Reported measurements

composition	Debye temperature (measured) [K]
Cd (fit to specific heat at temperatures near the Debye temperature, calorimetric)	165